Reported measurements

| compound | defect level below the conduction band [eV], experimental |
|---|---|
| Ge (acceptor, third level, substitutional, for Cu) | 0.26 |
| SiC (P63mc, 6H, donor, for Ti-N pair) | 0.6 |
| Si (for Ba) | 0.032 |
| GaN (donor, N site, for O) | 0.03 |
| MgO (donor, Fe2+ to Fe3+ on Mg site, thermal ionisation, bulk, for Fe) | 3.3 |
| Si (doubly negative charge state VV(=), for divacancy) | 0.23 |
| Si (electron irradiated, for vacancy-oxygen complex (A-centre)) | 0.16 |
| Ge (substitutional, double acceptor (-/2-), apparent activation energy, for Co) | 0.33 |
| Si (acceptor, for Au) | 0.55 |
| Al0.26Ga0.74N (shallow donor, for O) | 0.03 |
| SiO2 (amorphous, film, donor, neutral to positive, before relaxation, approximate, sputter-deposited oxide, for E' center (O3≡Si dangling bond)) | 5 |
| Si (shallow donor, ground state, for Bi) | 0.069 |